Ni50Mn25Ga25 (14M martensite) by measurement -> unit cell a = 4.215 Å, b = 29.302 Å, c = 5.557 Å